As measured, BaCO3 (Pnma, at 589 nm, witherite, least principal value) is found to have a refractive index of 1.53.

MgTiO3 (at 589 nm, in the basal plane) was studied experimentally, and its refractive index equals 2.28.

As measured, LiB3O5 (at 632.8 nm, least principal value) is found to have a refractive index of 1.5742.

BaTiO3 (at 546 nm, ferroelectric perovskite, 4mm, along c) was studied experimentally, and its refractive index equals 2.37.

As measured, BaTiO3 (tetragonal, in the basal plane) is found to have a refractive index of 2.39.

As measured, YbPO4 (at 589 nm, in the basal plane) is found to have a refractive index of 1.676.

CaF2 (wavelength not stated; range 0.2-8 um) was studied experimentally, and its refractive index equals 1.41.

As measured, In2(SO4)3(H2O)5 (at 589 nm, least principal value) is found to have a refractive index of 1.48.

As measured, Cu3(AsO4)2 (P21, at 589 nm, lammerite, greatest principal value) is found to have a refractive index of 1.95.

As measured, NaCl (infrared) is found to have a refractive index of 1.49.

As measured, Ca4B10O19(H2O)7 (at 589 nm, priceite, middle principal value) is found to have a refractive index of 1.594.

As measured, ZnTe (visible) is found to have a refractive index of 2.98.

As measured, PbCl2 (at 546.1 nm, greatest principal value) is found to have a refractive index of 2.2596.

TiSi2 (at 399.9 nm, C54, along b) was studied experimentally, and its refractive index equals 2.103.

As measured, MgAl2O4 (Fd-3m, at 1000 nm, spinel) is found to have a refractive index of 1.73.

As measured, KCl (visible light, dry salt) is found to have a refractive index of 1.49.